According to lab measurements, CaAl2Si2O8(H2O)2 (lawsonite, 296.13 K) has a heat capacity of 284.2 J/(mol K).
According to lab measurements, Zn3N2 (Ia-3, 298 K) has a heat capacity of 109.3 J/(mol K).